Laboratory data

Li2SO4(H2O) | lab-measured | piezoelectric coefficient d34 -2.13 pC/N